Measured properties

## (NH4)2H2P2O6
Measured results
melting point: 170 °C

## CsCl
Measured results
melting point: 635 °C

## CoSb3 (Im-3, skutterudite, incongruent (peritectic temperature))
Measured results
melting point: 873 °C

## NiAs (niccolite, hexagonal)
Measured results
melting point: 968 °C

## Ba3N2
Measured results
melting point: 1000 °C

## YAlO3 (orthorhombic, Ce-doped scintillator)
Measured results
melting point: 1875 °C

## Ge1.57Sb10.43Te5 (trigonal, incongruent)
Measured results
melting point: 529 °C

## Ga5Lu3 (congruent)
Measured results
melting point: 1280 °C